Experimental results

- SiO2 (amorphous, at 346.6 nm, fused silica): refractive index (lab-measured) 1.477
- MgSO4(H2O)4 (at 589 nm, starkeyite, middle principal value): refractive index (lab-measured) 1.491
- As2S3 (amorphous, at 4000 nm, 298 K): refractive index (lab-measured) 2.4169
- NaAl3Si3O10(OH)2 (at 589 nm, paragonite, greatest principal value): refractive index (lab-measured) 1.6